Values from experiment

- Nb (bcc, atomization enthalpy at 298.15 K, not 0 K, 298.15 K): cohesive energy (lab-measured) 724 kJ/mol